Laboratory data

Researchers measured Cs2NaNdCl6 (for Nd, 2.4 to 15 K) and found that its effective paramagnetic moment is 2.76 μB.
Researchers measured K3MoCl6 (for Mo, 80 K) and found that its effective paramagnetic moment is 3.62 μB.
When Fe3W3N (η-carbide type, for Fe) is measured, the effective paramagnetic moment is 3.39 μB.
When VCl2 (value at the stated temperature, for V, 300 K) is measured, the effective paramagnetic moment is 2.41 μB.